formula, source, unit cell
Cu5.33In2.29Sb1.71 (orthorhombic), measured, "a = 10.18 Å, b = 8.46 Å, c = 7.38 Å"
"Nd2Si2O7 (powder, type G (pseudo-orthorhombic, P21/n))", measured, "a = 5.39 Å, b = 8.63 Å, c = 12.95 Å"